Experiment gives NbC0.84 (fcc) a unit cell of a = 4.432 Å.
Experiment gives Ag2Pb2Pd9S4 (panskyite, natural mineral) a unit cell of a = 7.98 Å, c = 9.14 Å.